Laboratory data

Q: What volume thermal expansion coefficient has been measured for Mn (three times linear coefficient, 293 K)?
A: 69.9 10⁻⁶/K.

Task: give the experimental result for Fe1.6Mg0.4SiO4 (olivine, 1073 K).
Answer: volume thermal expansion coefficient 34 10⁻⁶/K

Task: give the experimental result for BeO (1173 K).
Answer: volume thermal expansion coefficient 22 10⁻⁶/K

Q: What volume thermal expansion coefficient has been measured for LiI (mean over range, 89 to 194 K)?
A: 141 10⁻⁶/K.

Q: What volume thermal expansion coefficient has been measured for Pb0.94Cd0.06TiO3 (tetragonal, average bulk (volume) coefficient, 298 to 743 K)?
A: -24 10⁻⁶/K.

Task: give the experimental result for Ca0.15Fe0.85SiO3 (pyroxene, 297 to 773 K).
Answer: volume thermal expansion coefficient 37.6 10⁻⁶/K

Q: What volume thermal expansion coefficient has been measured for MnSiO3 (pyroxmangite, 297 to 1073 K)?
A: 28.1 10⁻⁶/K.

Task: give the experimental result for LiF (powder).
Answer: volume thermal expansion coefficient 105 10⁻⁶/K

Q: What volume thermal expansion coefficient has been measured for BeAl2O4 (olivine type, linear regression of cell volume, relative to 0 C, 298 to 573 K)?
A: 18.87 10⁻⁶/K.

Q: What volume thermal expansion coefficient has been measured for Ca3Al2(SiO4)3 (grossular garnet, 600 K)?
A: 26.1 10⁻⁶/K.

Task: give the experimental result for H2O (ice, 273 K).
Answer: volume thermal expansion coefficient 158 10⁻⁶/K

Task: give the experimental result for LiAlSi2O6 (β-spodumene, 297 to 1473 K).
Answer: volume thermal expansion coefficient 2 10⁻⁶/K

Task: give the experimental result for MoO3 (mean over range, 78 to 195 K).
Answer: volume thermal expansion coefficient 50 10⁻⁶/K

Q: What volume thermal expansion coefficient has been measured for Nb2O5 (H, 273 to 1273 K)?
A: 8.8015 10⁻⁶/K.

Q: What volume thermal expansion coefficient has been measured for SiO2 (stishovite, 673 K)?
A: 22 10⁻⁶/K.

Task: give the experimental result for Zn (three times linear coefficient).
Answer: volume thermal expansion coefficient 93 10⁻⁶/K

Task: give the experimental result for Li (273 to 373 K).
Answer: volume thermal expansion coefficient 162 10⁻⁶/K

Task: give the experimental result for Mg2SiO4 (β, 298 K).
Answer: volume thermal expansion coefficient 20.6 10⁻⁶/K

Task: give the experimental result for Cu (293 K).
Answer: volume thermal expansion coefficient 49.1 10⁻⁶/K

Task: give the experimental result for Sn (I41/amd, β (white tin, tetragonal), 323 K).
Answer: volume thermal expansion coefficient 69.2 10⁻⁶/K

Task: give the experimental result for Lu2Mo3O12 (473 to 1073 K).
Answer: volume thermal expansion coefficient -16.9 10⁻⁶/K

Task: give the experimental result for Mg2SiO4 (beta).
Answer: volume thermal expansion coefficient 20 10⁻⁶/K

Q: What volume thermal expansion coefficient has been measured for NaCl (halite, 298 K)?
A: 114.7 10⁻⁶/K.

Task: give the experimental result for PbCl2 (Pnma, C23, 293 to 423 K).
Answer: volume thermal expansion coefficient 93 10⁻⁶/K